Experimental results

Task: give the experimental result for Ag3SbS3 (R3c, pyrargyrite, proustite type, X-ray density).
Answer: density 5.9 g/cm³

Task: give the experimental result for PbTaS3 (orthorhombic).
Answer: density 7.3 g/cm³

Q: What density has been measured for SiS2 (orthorhombic, 298 K)?
A: 2 g/cm³.

Q: What density has been measured for K2ZrSi3O9(H2O) (P21/c, kostylevite, measured specific gravity, natural crystal)?
A: 2.7 g/cm³.

Task: give the experimental result for Gd2S3 (cubic).
Answer: density 6.2 g/cm³

Q: What density has been measured for TlErTe2 (monoclinic)?
A: 7.7 g/cm³.

Task: give the experimental result for Se (γ, hexagonal, A8, 293 K).
Answer: density 4.8 g/cm³

Task: give the experimental result for Co (specific gravity at 60/60 F).
Answer: density 8.9 g/cm³